Measured properties

- BeO (293 to 473 K): linear thermal expansion coefficient (measured) 6.8 10⁻⁶/K
- Pu (Fm-3m, polycrystal, fcc, 700 K): linear thermal expansion coefficient (measured) -8.6 10⁻⁶/K
- BN (ceramic, perpendicular to pressing direction, 2.08 g/cm3, contains 6% B2O3, 348 to 773 K): linear thermal expansion coefficient (measured) 1.1 10⁻⁶/K
- RbZr2(PO4)3 (R-3c, rhombohedral, NaZr2(PO4)3 type, average linear coefficient, 293 to 1273 K): linear thermal expansion coefficient (measured) -0.36 10⁻⁶/K